In the laboratory, NbN (film, thin film on AlN-buffered GaAs) shows a superconducting temperature of 10.3 K.
According to lab measurements, (V0.993Co0.007)3Si (Pm-3n, Cr3Si type) has a superconducting temperature of 16.4 K.
In the laboratory, Ga (amorphous, film, vapour-deposited at liquid helium temperature) shows a superconducting temperature of 8.4 K.
According to lab measurements, YbBa2Cu3O7 (ceramic, zero resistivity, sintered at 890 C, oxygen content nominal (7-delta)) has a superconducting temperature of 90.4 K.
According to lab measurements, EuFe1.8Co0.2As2 (resistive onset, approximate) has a superconducting temperature of 10 K.
In the laboratory, (Pb0.75Cu0.25)Sr2(Y0.4Ca0.6)Cu2O7 (film, 1212 tetragonal, zero resistance) shows a superconducting temperature of 80 K.
According to lab measurements, Mo6Se8 (Chevrel phase, rhombohedral) has a superconducting temperature of 6.3 K.
In the laboratory, Mo6I2S6 (approximate value) shows a superconducting temperature of 14 K.
In the laboratory, NbB2 (P6/mmm, AlB2 type) shows a superconducting temperature of 5.2 K.
In the laboratory, V0.799Si0.201 (Pm-3n, A15, off-stoichiometric, 20.1 at.% Si) shows a superconducting temperature of 9.4 K.
According to lab measurements, Ti0.74Nb0.25Mo0.01 (annealed 1100 C, quenched, cold drawn 99.9%; nominal composition) has a superconducting temperature of 7.3 K.
According to lab measurements, NbN (highest reported) has a superconducting temperature of 16.5 K.